Measured properties

## CuGaS2
Experimental results
spin-orbit splitting of the valence band: -17 meV

## ZnS (P63mc, wurtzite, spin-orbit parameter, crystal field separate)
Experimental results
spin-orbit splitting of the valence band: 92 meV